composition & method & electron mobility [cm²/(V s)] \\
\hline
GaN (n-type, heavily O-doped (50-100e18 cm-3), basic ammonothermal, 298 K) & experiment & 68 \\
Al0.31Ga0.69N (film, 2.3e+17 carriers per cm³, n-type, undoped, after hydrogen plasma passivation, Hall, 298 K) & experiment & 18.2 \\
ZnSe (F-43m, zinc blende, n-type, purest crystals, maximum value, 70 K) & experiment & 7000 \\
ZnO (film, 4.3e+19 carriers per cm³, undoped, ALD film) & experiment & 33 \\